Laboratory data

According to lab measurements, BaTiO3 (ceramic, approximate, 298 K) has a static permittivity of 1500. According to lab measurements, Mg3Tb4Al44O75 (ceramic, microwave frequency (GHz)) has a static permittivity of 18.3. In the laboratory, BaEu2Ti4O12 (ceramic, at 1 MHz) shows a static permittivity of 78. According to lab measurements, Mg2Al4Si5O18 (ceramic, indialite/cordierite, microwave frequency, glass ceramic crystallised at 1300 C for 20 h, mixed indialite and cordierite polymorphs) has a static permittivity of 4.7. According to lab measurements, BaTiO3 (ceramic, hot pressed, about 1 um grain size, maximum versus grain size) has a static permittivity of 5500. According to lab measurements, RbH2PO4 (clamped, along a) has a static permittivity of 42. In the laboratory, HgTe (77 K) shows a static permittivity of 21. According to lab measurements, Ca0.2Sr0.8Ti0.2Mg0.2667Nb0.5333O3 (ceramic, at microwave frequency) has a static permittivity of 45.